Task: give the experimental result for KH (Fm-3m, rock salt, X-ray density).
Answer: density 1.4 g/cm³

Q: What density has been measured for Fe3C (cohenite)?
A: 7.7 g/cm³.

Task: give the experimental result for Au (specific gravity relative to water).
Answer: density 19 g/cm³

Q: What density has been measured for SiC (α, 19-layer)?
A: 3.2 g/cm³.

Q: What density has been measured for Ag7GeSe5I (cubic, calculated from lattice parameter, at 0.1 MPa)?
A: 6.7 g/cm³.

Q: What density has been measured for NaB5O8(H2O)5 (sborgite)?
A: 1.7 g/cm³.

Q: What density has been measured for Tm2Si2O7 (powder, type C (monoclinic), 293 K)?
A: 5.8 g/cm³.

Task: give the experimental result for TlF (Fmmm, orthorhombic (B24)).
Answer: density 8.4 g/cm³

Task: give the experimental result for As4S (duranusite, calculated from X-ray cell).
Answer: density 4.5 g/cm³

Task: give the experimental result for Zr3Si2 (tetragonal, theoretical density).
Answer: density 5.9 g/cm³

Task: give the experimental result for Zn (293 K).
Answer: density 7.1 g/cm³

Q: What density has been measured for BaHCl (P4/nmm, PbFCl type)?
A: 4.2 g/cm³.

Task: give the experimental result for Ba(Y0.5Re0.5)O3 (perovskite-type).
Answer: density 7.3 g/cm³

Q: What density has been measured for TlPb4Sb7As2S18 (boscardinite, calculated from X-ray cell)?
A: 5.4 g/cm³.

Task: give the experimental result for TaSe2 (4Ha).
Answer: density 8.7 g/cm³

Task: give the experimental result for La2(SO4)3 (288 K).
Answer: density 3.6 g/cm³